Measured properties

Rh (298.15 K) | measured | heat capacity 25.56 J/(mol K)
Pt (Fm-3m, fcc) | measured | heat capacity 25.61 J/(mol K)